Measured properties

Al2O3 (R-3c, sapphire, along c, 293 to 323 K) | experimental | linear thermal expansion coefficient 6.66 10⁻⁶/K
C (Fd-3m, diamond, 800 K) | experimental | linear thermal expansion coefficient 3.7 10⁻⁶/K
SiC (F-43m, 3C, 1400 K) | experimental | linear thermal expansion coefficient 5.45 10⁻⁶/K
BaTh(VO4)2 (monoclinic, along c, 573 K) | experimental | linear thermal expansion coefficient 14.2 10⁻⁶/K
Fe (500 K) | experimental | linear thermal expansion coefficient 14.4 10⁻⁶/K
Zn (hcp, 273 to 373 K) | experimental | linear thermal expansion coefficient 31 10⁻⁶/K
Ag (annealed, >99.9% purity, 296 K) | experimental | linear thermal expansion coefficient 18.9 10⁻⁶/K
Zr0.7Al0.3V1.7Mo0.3O7 (ceramic, cubic, 425 to 750 K) | experimental | linear thermal expansion coefficient -1.75 10⁻⁶/K
TiN (polycrystal, 1423 K) | experimental | linear thermal expansion coefficient 9.31 10⁻⁶/K
B (573 to 1073 K) | experimental | linear thermal expansion coefficient 6.2 10⁻⁶/K
YLiF4 (tetragonal, Nd-doped laser crystal, along c) | experimental | linear thermal expansion coefficient 9.5 10⁻⁶/K
BeO (ceramic, mean up to the stated temperature) | experimental | linear thermal expansion coefficient 7.6 10⁻⁶/K
LiAlSiO4 (ceramic, β-eucryptite, sample Li5, 298 to 473 K) | experimental | linear thermal expansion coefficient -4.64 10⁻⁶/K
UO2 (1200 K) | experimental | linear thermal expansion coefficient 11.31 10⁻⁶/K
InN (P63mc, wurtzite, along c) | experimental | linear thermal expansion coefficient 3 10⁻⁶/K
La9.83Si4.5Al1.5O26 (P-3, ceramic, apatite, 96.7% dense, 373 to 1173 K) | experimental | linear thermal expansion coefficient 8.86 10⁻⁶/K
TiC (300 to 1300 K) | experimental | linear thermal expansion coefficient 7.95 10⁻⁶/K
Cu (annealed, over 99.90% pure) | experimental | linear thermal expansion coefficient 16.6 10⁻⁶/K
BeO (ceramic, 1273 K) | experimental | linear thermal expansion coefficient 9 10⁻⁶/K
Y3Fe4.3Al0.7O12 (polycrystal, garnet, 623 K) | experimental | linear thermal expansion coefficient 10 10⁻⁶/K
Si3N4 (amorphous, film) | experimental | linear thermal expansion coefficient 1 10⁻⁶/K
Al3.92Cr0.50Si1.58O9.79 (mullite, about 10 wt% Cr2O3, along b, 1273 to 1873 K) | experimental | linear thermal expansion coefficient 11 10⁻⁶/K
NaAlSi3O8 (albite, along perpendicular to (010)) | experimental | linear thermal expansion coefficient 4 10⁻⁶/K
TiN (ceramic) | experimental | linear thermal expansion coefficient 8.4 10⁻⁶/K